Reported measurements

By experiment, one obtains for BaTiO3 (thermal level, Rh4+/5+, for Rh) a defect level above the valence band of 0.7 eV.
Measurements on SiC (P63mc, 6H, donor, quasi-cubic Si sites, for V) yield a defect level above the valence band of 1.6 eV.
Measurements on GaP (A center, thermal energy, for Cu) yield a defect level above the valence band of 0.58 eV.
Measurements on GaAs (acceptor, 0/-, Ga site, for Mn) yield a defect level above the valence band of 0.11 eV.
By experiment, one obtains for GaP (A-centre, Cu-diffused p-type Mg-doped, for Cu) a defect level above the valence band of 0.5 eV.
By experiment, one obtains for Si (film, acceptor, substitutional, epitaxial film, for B) a defect level above the valence band of 0.05 eV.
By experiment, one obtains for InP (acceptor, substitutional, for Co) a defect level above the valence band of 0.24 eV.
By experiment, one obtains for Si (boron-doped p-type, after room-temperature electron irradiation, before annealing, for divacancy) a defect level above the valence band of 0.19 eV.
By experiment, one obtains for Si (donor, interstitial Cr-substitutional B pair, p-type, for CrB pair) a defect level above the valence band of 0.28 eV.
By experiment, one obtains for SiC (R3m, 15R, acceptor, thermal ionisation, for B) a defect level above the valence band of 0.39 eV.
Measurements on Si (acceptor, for Pd) yield a defect level above the valence band of 0.34 eV.
By experiment, one obtains for GaAs (shallow acceptor, Ga site, for Mg) a defect level above the valence band of 0.028 eV.